Reported measurements

Na3MnTiSi6O15(OH)3 (P-3, tisinalite) was studied experimentally, and its unit cell equals a = 10.02 Å, c = 12.88 Å.
Rh (Fm-3m, fcc, 298 K) was studied experimentally, and its unit cell equals a = 3.8 Å.
FeTaO4 (P42/mnm, rutile type) was studied experimentally, and its unit cell equals a = 4.67 Å, c = 3.04 Å.
As measured, Pb28As15S50Cl (tsugaruite, orthorhombic, setting with c shortest) is found to have a unit cell of a = 15.179 Å, b = 38.195 Å, c = 8.075 Å.
As measured, SrLaAlO4 (film, 15 nm strained film on SrTiO3) is found to have a unit cell of c = 12.67 Å.
As measured, Mn3.25Sn (P63/mmc, Ni3Sn type) is found to have a unit cell of a = 5.67 Å.
As measured, NH4H2PO4 (body-centered tetragonal) is found to have a unit cell of a = 7.48 Å, c = 7.56 Å.
As measured, Fe0.980S (pyrrhotite, defect niccolite, hexagonal) is found to have a unit cell of a = 3.446 Å, c = 5.848 Å.
As measured, BaAl2O4 (H2_8) is found to have a unit cell of a = 5.22 Å, c = 8.78 Å.
As measured, Al0.60Sc0.40N (P63mc, film, wurtzite, as-grown epitaxial film on sapphire, 298 K) is found to have a unit cell of a = 3.327 Å, c = 4.942 Å.
As measured, PdP2 (NiP2 type) is found to have a unit cell of a = 6.207 Å, b = 5.857 Å, c = 5.874 Å.
InPO4(H2O)2 (β, monoclinic) was studied experimentally, and its unit cell equals a = 5.455 Å.
As measured, Na3Ti(PO3)3N (P213, cubic) is found to have a unit cell of a = 9.522 Å.
As measured, Th (bcc, high-temperature phase, 1400 °C to melting point) is found to have a unit cell of a = 4.11 Å.
CeIrGe3 (I4mm, BaNiSn3 type) was studied experimentally, and its unit cell equals c = 10.032 Å.
As measured, SrFe12O19 (P63/mmc, magnetoplumbite (M-type), 298 K) is found to have a unit cell of a = 5.864 Å, c = 23.03 Å.
As measured, PrVO3 (perovskite, pseudocubic cell) is found to have a unit cell of a = 3.89 Å.
As measured, CuVP2S6 is found to have a unit cell of a = 5.946 Å, b = 10.299 Å, c = 6.687 Å.
As measured, PbBi2S4 (galenobismutite) is found to have a unit cell of c = 4.081 Å.
As measured, TaPO5 (powder, β) is found to have a unit cell of a = 13.07 Å, b = 5.281 Å, c = 13.24 Å.
Ca3SiO5 (M3, alite, monoclinic superstructure cell) was studied experimentally, and its unit cell equals a = 33.083 Å, b = 7.027 Å, c = 18.499 Å.
As measured, Cu3SbSe4 (tetragonal) is found to have a unit cell of a = 5.654 Å, c = 11.256 Å.
As measured, Ne (solid, isotope Ne-22, extrapolated from 2.5 K to 0 K, 0 K) is found to have a unit cell of a = 4.456 Å.
SnSe (Fm-3m, film, NaCl type, vapour-deposited lamellae) was studied experimentally, and its unit cell equals a = 5.99 Å.